## Al2O3 (nominal average)
Experimental results
linear thermal expansion coefficient: 8 10⁻⁶/K

## AlN (P63mc, wurtzite, along a)
Experimental results
linear thermal expansion coefficient: 5.72 10⁻⁶/K

## BaNdCo2O6 (double perovskite, oxygen-deficient (O6-delta), wide-range average, may include chemical expansion, 353 to 1173 K)
Experimental results
linear thermal expansion coefficient: 21.5 10⁻⁶/K

## FeCr2O4 (chromite, 298 to 1473 K)
Experimental results
linear thermal expansion coefficient: 9.37 10⁻⁶/K